Laboratory data

In the laboratory, Mo3Os (Pm-3n, A15, annealed at 1100 C, order parameter 0.85) shows a superconducting temperature of 12.1 K.
In the laboratory, YBa2Cu3O7 (Pmmm, polycrystal, diamagnetic transition at 10 Oe, oxygen content 7-δ) shows a superconducting temperature of 93.62 K.
According to lab measurements, HfOs2 (P63/mmc, C14) has a superconducting temperature of 2.69 K.
In the laboratory, Pa shows a superconducting temperature of 0.4 K.
According to lab measurements, Nb3Rh0.10Au0.90 (Pm-3n, Cr3Si type) has a superconducting temperature of 10.8 K.
According to lab measurements, K0.05MoO2 (P21/c, monoclinic MoO2 type, oxygen-deficient, nominal K content, approximate onset, superconducting fraction only about 0.4%) has a superconducting temperature of 9.5 K.
In the laboratory, LaOs2 (P63/mmc, C14) shows a superconducting temperature of 5.9 K.
According to lab measurements, SmFeAsO0.85F0.15 (P4/nmm, ZrCuSiAs type) has a superconducting temperature of 43 K.
According to lab measurements, YBa2Cu3O7 (zero magnetic field) has a superconducting temperature of 92 K.
In the laboratory, Bi2Sr2CaCu2O8 (2212, oxygen content 8+delta) shows a superconducting temperature of 80 K.
According to lab measurements, Y0.8Pr0.15Ca0.05Ba2Cu3O6.79 (ceramic, orthorhombic, onset) has a superconducting temperature of 75.7 K.
According to lab measurements, ZrN has a superconducting temperature of 10 K.
In the laboratory, Pb (Fm-3m, fcc) shows a superconducting temperature of 7.18 K.
According to lab measurements, CeIrIn5 has a superconducting temperature of 0.4 K.
According to lab measurements, HgBa2CuO4 (Hg-1201, oxygen content nominal) has a superconducting temperature of 96 K.
In the laboratory, UPt3 (zero field) shows a superconducting temperature of 0.52 K.